When PbTa2O6 (potassium tungsten bronze type) is measured, the ferroelectric Curie temperature is 523 K.